composition & method & refractive index \\
\hline
Al (at 500 nm) & experiment & 0.67 \\
NaH2PO4 (at 589 nm, greatest principal value) & experiment & 1.5 \\